formula	unit cell (lab-measured)
Yb2O3 (cubic cell)	a = 10.44 Å
Fe(NH3)6Br2 (J1_1 (K2PtCl6 type))	a = 10.47 Å
SrCl2	a = 6.99 Å
RuSb2 (loellingite, 298 K)	c = 3.18 Å
Na4Al2Si6O17(H2O) (ussingite)	a = 7.26 Å, b = 8.72 Å, c = 7.15 Å
KAlSi2O6 (I41/a)	a = 12.98 Å, c = 13.68 Å
Fe4N (γ', precipitates in nitrided R6M5 steel surface)	a = 3.79 Å
SrTiO3 (cubic)	a = 3.91 Å
CdS (F-43m, film, sphalerite, after annealing at elevated temperature, 298 K)	a = 5.79 Å
YbFe4Sb12 (filled skutterudite)	a = 9.16 Å
ZnNiMnO4 (spinel)	a = 8.3 Å
USSe (PbCl2 type)	a = 4.18 Å, b = 7.33 Å, c = 8.6 Å
YAl3(BO3)4 (R32, powder)	a = 9.29 Å, c = 7.24 Å
Fe3B (P42/n, tetragonal Ti3P type)	a = 8.64 Å, c = 4.28 Å
ZnFe2O4 (Fd-3m, spinel, 293 K)	a = 8.4 Å
MnAu2 (I4/mmm, MoSi2 type)	a = 3.37 Å, c = 8.78 Å
NdBr3 (PuBr3 type)	a = 4.11 Å, b = 12.65 Å, c = 9.16 Å
Nb5Ge3 (hexagonal, impurity phase in Nb3Ge sample)	a = 7.65 Å, c = 5.33 Å
OsGe2 (monoclinic)	a = 8.99 Å, b = 3.09 Å, c = 7.68 Å
K3Sb (P63/mmc, Na3As type)	a = 6.03 Å, c = 10.69 Å
Cu2GeS3 (H.T., 298 K)	a = 5.32 Å
Ti0.8Rh0.2 (Im-3m, β-Ti, annealed at 600 to 650 C)	a = 3.18 Å
TbFe0.75Mo0.25O3 (orthorhombic)	a = 5.37 Å, b = 5.64 Å, c = 7.7 Å
Sr2(MnO4)OH (hydroxyapatite type)	a = 9.97 Å, c = 7.48 Å
Nb76.3Sn23.7 (Pm-3n, polycrystal, β-W structure (A15), hot-pressed and annealed; nominal composition inferred from lattice parameter, 298 K)	a = 5.29 Å
MoP2O7 (Pa-3, cubic)	a = 7.94 Å
NaInF4 (hexagonal)	a = 13.18 Å, c = 9.39 Å
CrVF5 (monoclinic)	a = 7.91 Å, b = 7.6 Å, c = 7.63 Å
C	a = 3.56 Å
Sr2YRuO6 (orthorhombic ordered perovskite)	a = 5.75 Å, b = 5.77 Å, c = 8.16 Å
(NO)Zr(NO3)5 (I41/a)	a = 13.71 Å, c = 25.36 Å
Cd6P7 (cubic, 300 K)	a = 10.57 Å